Laboratory data

Task: give the experimental result for CeZn5 (P6/mmm, CaCu5 type).
Answer: Curie-Weiss temperature -44 K

Q: What Curie-Weiss temperature has been measured for Gd0.537Au0.463 (amorphous)?
A: 109 K.